- LaFePO: superconducting temperature (measured) 4 K
- Tl0.5Pb0.5Sr2CaCu2O7 (Tl1212, approximate): superconducting temperature (measured) 80 K
- YBa2Cu3O7 (slightly oxygen-deficient): superconducting temperature (measured) 92 K
- Nb0.82Sn0.18 (Pm-3n, A15): superconducting temperature (measured) 6 K
- LuRh4B4 (P42/nmc, CeCo4B4 type): superconducting temperature (measured) 12 K
- Mo0.06Ti0.94 (bcc, metastable): superconducting temperature (measured) 2 K
- Tl1.97Ba2CuO5.70 (polycrystal, as quenched): superconducting temperature (measured) 55 K
- Nb3Ge (Pm-3n, A15): superconducting temperature (measured) 24 K
- Zn (P63/mmc, A3): superconducting temperature (measured) 0.85 K
- Bi1.7Pb0.3Sr2Ca2Cu3O10: superconducting temperature (measured) 106 K
- W0.60Re0.40 (Pm-3n, film, A15): superconducting temperature (measured) 11 K
- LaMo6S8 (Chevrel): superconducting temperature (measured) 7.1 K
- TmMo6S8 (R-3, Chevrel phase, rhombohedral): superconducting temperature (measured) 2.1 K
- Tl1.1Ca0.9Ba2Cu2.1O7.1 (Tl1122, primitive tetragonal): superconducting temperature (measured) 80 K
- La (P63/mmc, dhcp, bulk): superconducting temperature (measured) 4.8 K
- Mo2C (polycrystal, alpha-Mo2C, orthorhombic, onset; nominal composition Mo0.65C0.35): superconducting temperature (measured) 4 K
- (Nb0.1Mo0.3W0.3Re0.2Ru0.1)5Si3 (I4/mcm, W5Si3 type, arc melted): superconducting temperature (measured) 3.3 K
- Be (P63/mmc, α, A3): superconducting temperature (measured) 0.026 K
- La1.8Sr0.2CuO4 (ceramic, transition midpoint, zero field): superconducting temperature (measured) 36 K
- UAl2Si2 (Pm-3m, Cu3Au type): superconducting temperature (measured) 1.3 K
- RuSr2SmCu2O8 (Ru-1212, approximate, sample dependent): superconducting temperature (measured) 12 K
- Sn (zero resistance, 1913 measurement): superconducting temperature (measured) 3.8 K
- Al: superconducting temperature (measured) 1.2 K
- AlTh2 (I4/mcm, C16 (Al2Cu type)): superconducting temperature (measured) 0.1 K